Experimental results

As measured, Ge (Fd-3m, diamond, L valley, low temperature, transverse) is found to have an electron mass of 0.08 m_e.
GaN (wurtzite) was studied experimentally, and its electron mass equals 0.22 m_e.
CdSe (300 K) was studied experimentally, and its electron mass equals 0.13 m_e.
AlAs (F-43m, zincblende, transverse) was studied experimentally, and its electron mass equals 0.19 m_e.
As measured, GaAs (Γ-point conduction band minimum) is found to have an electron mass of 0.07 m_e.
As measured, Si (Delta valley minimum, transverse) is found to have an electron mass of 0.19 m_e.
As measured, In2Te3 (α, 334 K) is found to have an electron mass of 0.7 m_e.
GaAs (density-of-states, single spherical valley, 300 K) was studied experimentally, and its electron mass equals 0.068 m_e.
GaAs (central Gamma minimum) was studied experimentally, and its electron mass equals 0.07 m_e.
CdSe (average weighted mass) was studied experimentally, and its electron mass equals 0.13 m_e.
Ge (Fd-3m, diamond, L valley, low temperature, longitudinal) was studied experimentally, and its electron mass equals 1.57 m_e.
Ge (Fd-3m, diamond, transverse) was studied experimentally, and its electron mass equals 0.0807 m_e.